| compound | refractive index, measured |
|---|---|
| LiTaO3 (at 633 nm, trigonal) | 2.176 |
| As2O3 (cubic) | 1.755 |
| Na0.6Ca0.4Al1.4Si2.6O8 (at 589 nm, andesine, greatest principal value) | 1.557 |
| GaAs (at 619.75 nm, 298 K) | 3.878 |
| NiSiF6(H2O)6 (at 656 nm, along c) | 1.4036 |
| CaFe2H8(AsO4)2(MoO4)5(H2O)10 (at 589 nm, betpakdalite, greatest principal value) | 1.857 |
| BiAsO4 (at 589 nm, monoclinic, greatest principal value) | 2.18 |
| PtBr2I2 (at 589 nm, least principal value) | 2.01 |
| Mg(UO2)2(AsO4)2(H2O)10 (P42/n, at 589 nm, novacekite II, synthetic, biaxial, least principal value) | 1.563 |
| AlO(OH) (at 589 nm, boehmite, least principal value) | 1.64 |
| CdTe (at 2000 nm, 297.5 K) | 2.7177 |
| Fe3(AsO4)2(H2O)8 (at 589 nm, symplesite, single listed value) | 1.668 |
| CaMgSi2O6 (at 589 nm, diopside, least principal value) | 1.6707 |
| InSb (at 5000 nm) | 4.14 |
| HBO2 (at 589 nm, metaborite, cubic, isotropic) | 1.616 |
| Mg6Al2(CO3)(OH)16(H2O)4 (at 589 nm, manasseite, in the basal plane) | 1.526 |